{"formula": "MoS2 (Mo 3d doublet, lower-energy peak; MoS2 filler in polyimide composite, for Mo)", "source": "experimental", "core-level binding energy [eV]": 229}
{"formula": "NaI (4p, relative to conduction band bottom, for I)", "source": "experimental", "core-level binding energy [eV]": 123.1}
{"formula": "Cr (2p1/2, for Cr)", "source": "experimental", "core-level binding energy [eV]": 583.8}
{"formula": "Sn (3p3/2, for Sn)", "source": "experimental", "core-level binding energy [eV]": 714.6}
{"formula": "Te (4p1/2, from valence band top, for Te)", "source": "experimental", "core-level binding energy [eV]": 103.3}
{"formula": "GaN (P63mc, film, wurtzite, 3d, relative to valence band maximum, for Ga)", "source": "experimental", "core-level binding energy [eV]": 18}
{"formula": "TeO2 (film, O 1s, sputter-cleaned, for O)", "source": "experimental", "core-level binding energy [eV]": 530.2}
{"formula": "Fe (Fe 2p3/2, for Fe)", "source": "experimental", "core-level binding energy [eV]": 706.8}
{"formula": "W (4s1/2, for W)", "source": "experimental", "core-level binding energy [eV]": 595}
{"formula": "Si (monolayer, silicene, 2p, Si-Si component, 4x4 silicene on Ag(111), before oxidation, approximate, for Si)", "source": "experimental", "core-level binding energy [eV]": 98.8}
{"formula": "LiNbO3 (R3c, 3d3/2, Ti-diffused surface after Ar+ etching, C1s = 284.58 eV, for Nb)", "source": "experimental", "core-level binding energy [eV]": 210.18}
{"formula": "Rh2O3 (3d5/2, C 1s set at 284.9 eV, for Rh)", "source": "experimental", "core-level binding energy [eV]": 308.4}
{"formula": "BN (film, cubic, 1s, for B)", "source": "experimental", "core-level binding energy [eV]": 191.8}
{"formula": "SrF2 (4p, for Sr)", "source": "experimental", "core-level binding energy [eV]": 21}
{"formula": "Fe2O3 (O 1s, lower of two peaks, C 1s reference 285 eV, for O)", "source": "experimental", "core-level binding energy [eV]": 530.4}
{"formula": "PbO2 (film, Pb 4f7/2, Pb4+ component, electrodeposited undoped coating, for Pb)", "source": "experimental", "core-level binding energy [eV]": 137.2}
{"formula": "Cu2ZnSnS4 (film, 2p3/2, PLD film, annealed, for Zn)", "source": "experimental", "core-level binding energy [eV]": 1022}
{"formula": "BiFe0.99Zn0.01O3 (R3c, film, distorted perovskite R3c, 2p3/2, fitted Fe3+ component, annealed in O2, for Fe)", "source": "experimental", "core-level binding energy [eV]": 710.8}
{"formula": "AlF3 (β, Al 2s, for Al)", "source": "experimental", "core-level binding energy [eV]": 122.3}
{"formula": "YBa2Cu3O7 (film, orthorhombic, O 1s, bulk plane oxygen, curve-fitted component, for O, 300 K)", "source": "experimental", "core-level binding energy [eV]": 528.2}
{"formula": "Y0.50Ca0.50MnO3 (2p3/2, C 1s at 284.8 eV, for Ca)", "source": "experimental", "core-level binding energy [eV]": 347}
{"formula": "TiN (film, Ti 2p, for Ti)", "source": "experimental", "core-level binding energy [eV]": 454.8}
{"formula": "TiO2 (I41/amd, polycrystal, anatase, 2p1/2, Ti4+, nanocrystalline, unsputtered, for Ti)", "source": "experimental", "core-level binding energy [eV]": 465.1}
{"formula": "Zn3(PO4)2 (2p, C 1s reference at 285 eV, for P)", "source": "experimental", "core-level binding energy [eV]": 134.2}
{"formula": "ZnO (O 1s, for O)", "source": "experimental", "core-level binding energy [eV]": 530.6}
{"formula": "MnS (α, 2p3/2, for Mn)", "source": "experimental", "core-level binding energy [eV]": 641.9}
{"formula": "Be (1s, for Be)", "source": "experimental", "core-level binding energy [eV]": 111}
{"formula": "Ni (polycrystal, 2p3/2, metal signal beneath thin surface oxide, for Ni)", "source": "experimental", "core-level binding energy [eV]": 852.8}
{"formula": "GeO2 (1s, referenced to C 1s at 285.0 eV, for O)", "source": "experimental", "core-level binding energy [eV]": 532.4}
{"formula": "NiSO4 (2p3/2, C 1s = 285.0 eV reference, for Ni)", "source": "experimental", "core-level binding energy [eV]": 857}
{"formula": "Yb (3p3/2, for Yb)", "source": "experimental", "core-level binding energy [eV]": 1950}
{"formula": "CrO3 (2p3/2, for Cr)", "source": "experimental", "core-level binding energy [eV]": 580.1}